Laboratory data

By experiment, one obtains for AgCl (292.12 K) a heat capacity of 12 cal/(mol K).
By experiment, one obtains for IrO2 (291 K) a heat capacity of 13 cal/(mol K).
By experiment, one obtains for CdCl2 (298 K) a heat capacity of 18 cal/(mol K).
By experiment, one obtains for ZnSO4(H2O) (298 K) a heat capacity of 35 cal/(mol K).
Measurements on PbS (298 K) yield a heat capacity of 12 cal/(mol K).
By experiment, one obtains for MgB2 (293 K) a heat capacity of 11 cal/(mol K).
By experiment, one obtains for K2Zn(SO4)2(H2O)6 (mean over the temperature range, 293 to 317 K) a heat capacity of 120 cal/(mol K).
By experiment, one obtains for Ca3P2 (298.15 K) a heat capacity of 28 cal/(mol K).
By experiment, one obtains for CrB2 (293 K) a heat capacity of 12 cal/(mol K).
By experiment, one obtains for MgH2 (298 K) a heat capacity of 8.4 cal/(mol K).
By experiment, one obtains for Ru (α, 298.16 K) a heat capacity of 5.7 cal/(mol K).
Measurements on AlCl3 (298 K) yield a heat capacity of 22 cal/(mol K).
Measurements on As (grey, 298 K) yield a heat capacity of 5.9 cal/(mol K).
Measurements on Si (approximate value, ordinary temperature, 298 K) yield a heat capacity of 4.6 cal/(mol K).